Experiments find that Ti10O19 (0 K) has a cohesive energy of 6.5508 eV per atom. Experiment gives Zr (sublimation energy) a cohesive energy of 6.316 eV per atom. Experiment gives MnO2 (tetragonal, 0 K) a cohesive energy of 4.4716 eV per atom. Experiments find that Ta (Im-3m, bcc) has a cohesive energy of 8.09 eV per atom. Experiment gives ZrN (Fm-3m, NaCl type) a cohesive energy of 7.25 eV per atom. Experiment gives Co a cohesive energy of 4.6 eV per atom. Experiment gives Cr2S3 a cohesive energy of 4.05 eV per atom. Experiments find that Nb (bcc) has a cohesive energy of 7.57 eV per atom. Experiment gives Hf (hexagonal) a cohesive energy of 6.35 eV per atom. Experiment gives RbF (Fm-3m, NaCl structure) a cohesive energy of 3.54 eV per atom. Experiment gives I (orthorhombic C, atomization enthalpy at 298 K, 298 K) a cohesive energy of 1.13 eV per atom. Experiments find that W has a cohesive energy of 8.9 eV per atom. Experiment gives Tl (hexagonal) a cohesive energy of 1.88 eV per atom. Experiment gives Ni (sublimation energy at 0 K, 0 K) a cohesive energy of 4.26 eV per atom. Experiments find that Ag has a cohesive energy of 2.98 eV per atom. Experiments find that Ni (heat of condensation) has a cohesive energy of 4.45 eV per atom. Experiment gives SrO a cohesive energy of 5.19 eV per atom. Experiment gives HfI4 a cohesive energy of 3.18 eV per atom. Experiment gives N (solid, at melting point) a cohesive energy of 4.94 eV per atom. Experiment gives Rh (heat of sublimation) a cohesive energy of 5.76 eV per atom. Experiment gives Nb (heat of sublimation at 298 K, 298 K) a cohesive energy of 7.59 eV per atom. Experiments find that Li (sublimation energy at room temperature, 298 K) has a cohesive energy of 1.69 eV per atom. Experiments find that K has a cohesive energy of 0.942 eV per atom. Experiment gives CdTe a cohesive energy of 2.2 eV per atom.